{"formula": "InP (at 1350 nm, r41 = r52 = r63)", "source": "experimental", "Pockels coefficient [pm/V]": 1.3}